Reported measurements

According to lab measurements, SbSI (K33 at constant stress, along polar axis, low frequency, 295 K) has a static permittivity of 1360.
According to lab measurements, TlNO3 (at 0.5-1 MHz) has a static permittivity of 16.